Values from experiment

Q: What Young's modulus has been measured for (La0.25Ce0.5Pr0.05Nd0.15Fe0.03)0.9Fe3.1Co0.9Sb12 (polycrystal, skutterudite, p-type, nanograined bulk, mischmetal filled)?
A: 116 GPa.

Q: What Young's modulus has been measured for Zr65Al7.5Ni10Cu7.5Pd10 (amorphous, bulk metallic glass)?
A: 85 GPa.

Q: What Young's modulus has been measured for TiB2 (ceramic, 298 K)?
A: 570 GPa.

Task: give the experimental result for PbS (polycrystal).
Answer: Young's modulus 69 GPa

Task: give the experimental result for Bi.
Answer: Young's modulus 31 GPa

Q: What Young's modulus has been measured for Si3N4 (whisker)?
A: 380 GPa.

Task: give the experimental result for Ti (polycrystal, hexagonal).
Answer: Young's modulus 112 GPa

Task: give the experimental result for SiC (ceramic, hexagonal (α), high purity, hot-pressed powder, 293 K).
Answer: Young's modulus 448 GPa

Task: give the experimental result for W (Im-3m, bcc).
Answer: Young's modulus 418 GPa

Q: What Young's modulus has been measured for Sn (indentation modulus)?
A: 47 GPa.

Task: give the experimental result for Be (298 K).
Answer: Young's modulus 303 GPa

Task: give the experimental result for H2O (ice, 269 K).
Answer: Young's modulus 10 GPa